Experimental results

Ni (Fm-3m, fcc, 293 K) | lab-measured | heat capacity 25.9 J/(mol K)
ZnGa2Se4 (smoothed values, 300 K) | lab-measured | heat capacity 166.6 J/(mol K)
Zn (mean over temperature range, 273 to 373 K) | lab-measured | heat capacity 25.7 J/(mol K)
Cu (polycrystal, oxygen-free high-conductivity, annealed) | lab-measured | heat capacity 24.1 J/(mol K)
TaN | lab-measured | heat capacity 41 J/(mol K)
ZnSO4(H2O)1 (298 K) | lab-measured | heat capacity 153.56 J/(mol K)
Mo (Im-3m, bcc) | lab-measured | heat capacity 23.7 J/(mol K)
Sb (mean over 0-100 C, 273 to 373 K) | lab-measured | heat capacity 25.6 J/(mol K)
Pt (mean over 0-100 °C, 273 to 373 K) | lab-measured | heat capacity 25.4 J/(mol K)
P (white, 298 K) | lab-measured | heat capacity 24.49 J/(mol K)
Zr (273 to 373 K) | lab-measured | heat capacity 25.2 J/(mol K)
BeO (300 K) | lab-measured | heat capacity 25.74 J/(mol K)